Reported measurements

composition	unit cell (experimental)
LaCo2Ga (PrCo2Ga type)	a = 5.09 Å, b = 4.071 Å, c = 6.978 Å
LaTiO3 (orthorhombic perovskite)	a = 5.637 Å, b = 5.619 Å, c = 7.916 Å
KLaF4 (P-62m, hexagonal)	a = 6.526 Å, c = 3.791 Å
MnCoSi0.98P0.02 (TiNiSi type, 298 K)	a = 5.886 Å, b = 3.691 Å, c = 6.865 Å
TlCl (Pm-3m, CsCl type, 298 K)	a = 3.83 Å
Cr3B4 (D7b, orthorhombic)	a = 2.984 Å, b = 13.02 Å, c = 2.954 Å
Mn4Gd6(SiO4)6(OH)2 (P63/m, apatite)	a = 9.38 Å, c = 6.78 Å
SnO2 (tetragonal)	a = 4.737 Å, c = 3.186 Å
Zn2In2S5 (hexagonal, polytype III_a)	c = 46.27 Å
K2Pt2(NO2)4(OH)2(H2O)1.5	a = 11.879 Å, b = 13.094 Å, c = 32.06 Å
Sr2P4O12(H2O)6 (triclinic)	a = 6.664 Å, b = 7.365 Å, c = 8.618 Å
Zn3N2 (Ia-3)	a = 9.777 Å